Values from experiment

composition & method & thermal conductivity [W/(m K)] \\
\hline
BaTiO3 (300 K) & experiment & 2.68 \\
Ni3Al (800 K) & experiment & 37.27 \\
Cu (293 K) & experiment & 399 \\
Te (along c, 600 K) & experiment & 2.3 \\